By experiment, one obtains for Ni10P3Sn5 (Ni10P3Sn5 type, triclinic) a unit cell of a = 6.467 Å.

By experiment, one obtains for SrTiO3 (perovskite, pseudocubic lattice parameter) a unit cell of a = 3.905 Å.

Measurements on AlAsO4 (P42/mnm, rutile, high-pressure phase) yield a unit cell of a = 4.359 Å, c = 2.815 Å.

Measurements on RuNb (β'' martensite, monoclinic, low-temperature phase) yield a unit cell of b = 4.23 Å.

By experiment, one obtains for PuGa (tetragonal) a unit cell of a = 6.64 Å, c = 8.066 Å.

Measurements on Mg3Si2O5(OH)4 (lizardite, one-layer, natural mineral, orthogonal cell) yield a unit cell of a = 5.301 Å, b = 9.186 Å, c = 7.281 Å.

By experiment, one obtains for LaNbTiO6 a unit cell of a = 10.93 Å, b = 7.572 Å, c = 5.446 Å.

Measurements on HfCl4 (monoclinic) yield a unit cell of a = 6.31 Å, b = 7.407 Å, c = 6.256 Å.

Measurements on Cu0.66P8Ti11.34 (orthorhombic) yield a unit cell of a = 18.596 Å, b = 9.379 Å, c = 3.445 Å.

Measurements on PdCl2 (orthorhombic) yield a unit cell of a = 3.818 Å, b = 3.347 Å, c = 11.022 Å.

Measurements on GeLi5N3 (Ia-3, fluorite superstructure) yield a unit cell of a = 9.66 Å.

By experiment, one obtains for CaCO3(H2O) (P3112, monohydrocalcite, synthetic) a unit cell of a = 10.62 Å, c = 7.54 Å.